Experimental results

formula, source, optical gap [eV]
"SbSI (light polarised parallel to spontaneous polarisation, optical absorption, along c)", measured, 1.88
"SiH0.26 (amorphous, hydrogenated amorphous silicon, Tauc plot)", measured, 1.82